Reported measurements

## RbH2PO4
Measured results
density: 2.805 g/cm³

## SiO2 (α-cristobalite (high-temperature, cubic), 573 K)
Measured results
density: 2.22 g/cm³

## VOSO4(H2O)5 (P21/c, minasragrite)
Measured results
density: 2.036 g/cm³

## NH4NO3 (ammonia-niter)
Measured results
density: 1.725 g/cm³